PbTl2 is a metal, with no forbidden gap. Cu2Tl2SnS4 is a semiconductor with a forbidden gap of about 1.4 eV.